Tl3SbS3 is a semiconductor whose band gap is around 1.8 eV.

It takes 2.5 eV to lift an electron across the band gap of Cs2Tl2Cl6.